Laboratory data

BaZrF6 (β, average Zr-F, eight-coordinate Zr, for Zr-F) by measurement -> bond length 2.126 Å